LiAlSi2O6 (spodumene, 298 K) | measured | elastic constant C46 -7.1 GPa
Ca0.591Na0.409Mg0.591Al0.409Si2O6 (omphacite, hydrous, about 710 ppm water) | measured | elastic constant C46 8.7 GPa
CaSO4(H2O)2 (gypsum, 298 K) | measured | elastic constant C46 -1.1 GPa
CaMgSi2O6 (diopside) | measured | elastic constant C46 7.3 GPa